Experimental results

Experiment gives LiF a heat capacity of 42 J/(mol K). Experiments find that MgSiO3 (garnet, 298 K) has a heat capacity of 80 J/(mol K). Experiment gives Mg3(AsO4)2 (298.15 K) a heat capacity of 236 J/(mol K). Experiments find that Cu (mean over range, 273 to 373 K) has a heat capacity of 24 J/(mol K). Experiments find that CaO has a heat capacity of 42 J/(mol K). Experiments find that Li2ZrO3 (298.15 K) has a heat capacity of 110 J/(mol K). Experiments find that BiCl3 (298.15 K) has a heat capacity of 100 J/(mol K). Experiment gives Ag (specific heat relative to water = 1, historical 1819 measurement) a heat capacity of 25 J/(mol K). Experiment gives Na2CO3 a heat capacity of 120 J/(mol K). Experiment gives Mo (bcc, mean over 0-100 C, 273 to 373 K) a heat capacity of 24 J/(mol K). Experiments find that ZnO (300 K) has a heat capacity of 41 J/(mol K). Experiment gives V (298 K) a heat capacity of 25 J/(mol K). Experiments find that Ir (Fm-3m, fcc, 273 K) has a heat capacity of 25 J/(mol K). Experiments find that SiO2 (amorphous, fused quartz) has a heat capacity of 48 J/(mol K). Experiments find that Co has a heat capacity of 26 J/(mol K). Experiment gives Pt (historical 1819 measurement) a heat capacity of 26 J/(mol K). Experiments find that Hg3(AsO4)2 (298 K) has a heat capacity of 262 J/(mol K). Experiment gives YLiF4 (I41/a, Nd-doped laser crystal) a heat capacity of 137 J/(mol K). Experiment gives SrO (300 K) a heat capacity of 46 J/(mol K). Experiments find that S (α, 298 K) has a heat capacity of 23 J/(mol K). Experiment gives SnO (298.15 K) a heat capacity of 48 J/(mol K). Experiment gives Ni2B (298 K) a heat capacity of 64 J/(mol K). Experiments find that Rh (293 K) has a heat capacity of 25 J/(mol K). Experiments find that Mn (mean over the range, 273 to 373 K) has a heat capacity of 27 J/(mol K).